Reported measurements

## CoFe2O4 (Fd-3m, ceramic, cubic spinel, 298 K)
Measured results
unit cell: a = 8.415 Å

## La2Cr6Al11 (R-3m, Th2Zn17 type)
Measured results
unit cell: a = 9.154 Å, c = 13.39 Å

## ZnGeP2
Measured results
unit cell: a = 5.466 Å

## La2O3 (hexagonal)
Measured results
unit cell: a = 3.93 Å, c = 6.12 Å

## NaTh2(PO4)3 (monoclinic)
Measured results
unit cell: a = 17.37 Å, b = 6.81 Å, c = 8.13 Å

## Cr0.25Pt0.75O2 (powder, orthorhombic CaCl2 type)
Measured results
unit cell: a = 4.465 Å, b = 4.554 Å

## V3O5 (low-temperature phase, 298 K)
Measured results
unit cell: a = 9.859 Å

## Ta2Si (I4/mcm, tetragonal)
Measured results
unit cell: a = 6.145 Å, c = 5.029 Å

## ZrMn2 (P63/mmc)
Measured results
unit cell: c = 8.276 Å

## AgGaGeS4 (orthorhombic, 873 K)
Measured results
unit cell: a = 12.115 Å, b = 23.007 Å, c = 6.932 Å

## BaMgFe6O11 (R-3m, Y-type hexagonal ferrite)
Measured results
unit cell: a = 5.88 Å, c = 43.46 Å

## Yb5Ir4Ge10 (P4/mbm, Sc5Co4Si10 type)
Measured results
unit cell: a = 12.877 Å, c = 4.285 Å

## Ni48Mn39In13 (Pm-3m, polycrystal, B2, ribbon annealed at 1173 K, 298 K)
Measured results
unit cell: a = 2.999 Å

## K4Ni(NO2)6 (R-3)
Measured results
unit cell: a = 7.63 Å, c = 22.42 Å

## Gd9.333(SiO4)6O2 (P63/m)
Measured results
unit cell: a = 9.431 Å, c = 6.873 Å

## Bi2.25Ca0.5Na0.25Nb2O9 (Aurivillius m=2, 298 K)
Measured results
unit cell: a = 5.484 Å, b = 5.455 Å, c = 24.919 Å

## Ta4AlC3 (P63/mmc, α)
Measured results
unit cell: a = 3.1 Å, c = 24.1 Å

## NbSe3 (monoclinic)
Measured results
unit cell: a = 10.006 Å, b = 3.478 Å, c = 15.626 Å

## NiP2 (monoclinic, NiP2 type, annealed at 700 C, with Ni5P4)
Measured results
unit cell: a = 6.359 Å

## Ag12Te7 (α)
Measured results
unit cell: a = 13.46 Å, c = 8.47 Å

## (NH4)3VF6 (J2_1 or related type, cubic)
Measured results
unit cell: a = 9.06 Å

## Li2TiF6 (P42/mnm, trirutile)
Measured results
unit cell: a = 4.63 Å

## KUO3 (cubic perovskite)
Measured results
unit cell: a = 4.29 Å

## NiO (cubic)
Measured results
unit cell: a = 4.168 Å